By experiment, one obtains for Ni (from jump frequency in dilute Ni alloys, for H, 120 to 155 K) a diffusion prefactor D0 of 0.00011 cm²/s.
By experiment, one obtains for Fe0.862Cr0.138 (for Cr, 1073 to 1673 K) a diffusion prefactor D0 of 0.64 cm²/s.
Measurements on SiC (P63mc, film, 4H, CVD-grown epitaxial layer, joint fit to C and Si data, for C, 1973 to 2473 K) yield a diffusion prefactor D0 of 4.8 cm²/s.
Measurements on Au0.51Zn0.49 (β', ordered, for Zn, 701 to 923 K) yield a diffusion prefactor D0 of 0.84 cm²/s.
By experiment, one obtains for MnPt3 (Pm-3m, L1_2 (Cu3Au type), for Mn, 1023 to 1283 K) a diffusion prefactor D0 of 0.03 cm²/s.
Measurements on GaAs (for Zn, 1070 to 1370 K) yield a diffusion prefactor D0 of 3e-07 cm²/s.
Measurements on Th (for N, 1118 to 2163 K) yield a diffusion prefactor D0 of 0.012 cm²/s.
Measurements on Nb (bcc, for H) yield a diffusion prefactor D0 of 0.0005 cm²/s.